Measured properties

Task: give the experimental result for Pb (Fm-3m, fcc, 501 K).
Answer: elastic constant C12 39.34 GPa

Task: give the experimental result for C (Fd-3m, diamond, 296 K).
Answer: elastic constant C12 127 GPa

Task: give the experimental result for InSb (298 K).
Answer: elastic constant C12 36.49 GPa

Q: What elastic constant C12 has been measured for Zr (P63/mmc, α)?
A: 72.5 GPa.

Task: give the experimental result for CaF2 (cubic, 298 K).
Answer: elastic constant C12 43.98 GPa

Task: give the experimental result for Na (Im-3m, bcc).
Answer: elastic constant C12 6.33 GPa

Task: give the experimental result for AgMg (beta', 77 K).
Answer: elastic constant C12 59.3 GPa

Task: give the experimental result for KCl (Fm-3m, rocksalt).
Answer: elastic constant C12 6.6 GPa

Q: What elastic constant C12 has been measured for SiC (F-43m, 3C)?
A: 133 GPa.

Q: What elastic constant C12 has been measured for Ni (cubic)?
A: 152 GPa.

Q: What elastic constant C12 has been measured for C (Fd-3m, diamond, 13C isotope (99.2%))?
A: 124.8 GPa.

Q: What elastic constant C12 has been measured for NaAl(SO4)2(H2O)12 (298 K)?
A: 22.02 GPa.